Values from experiment

Q: What superconducting temperature has been measured for NdMo6Se8 (R-3, Chevrel)?
A: 8.4 K.

Task: give the experimental result for Nb0.494Zr0.277Mo0.229 (bcc, quenched; composition converted from wt.% analysis).
Answer: superconducting temperature 5.3 K

Q: What superconducting temperature has been measured for W (film, α, sputtered film, approximate)?
A: 0.015 K.

Task: give the experimental result for V3Ga (Pm-3n, A15, approximate).
Answer: superconducting temperature 16.5 K

Task: give the experimental result for Ga (orthorhombic).
Answer: superconducting temperature 1.1 K

Task: give the experimental result for C2La (I4/mmm, tI6 (CaC2 type)).
Answer: superconducting temperature 1.66 K

Task: give the experimental result for Na2Cs0.75C60 (Pa-3).
Answer: superconducting temperature 7 K

Task: give the experimental result for Cu2Mo6O2S6.
Answer: superconducting temperature 9 K

Task: give the experimental result for Mo2N (face-centred cubic).
Answer: superconducting temperature 5 K

Task: give the experimental result for CeCu2Si2 (approximate value, superconducting specimens).
Answer: superconducting temperature 0.6 K

Q: What superconducting temperature has been measured for Y0.5Er0.5Rh4B4?
A: 9.51 K.

Task: give the experimental result for Ce3PdIn11 (P4/mmm, sample-dependent, possibly not intrinsic).
Answer: superconducting temperature 0.42 K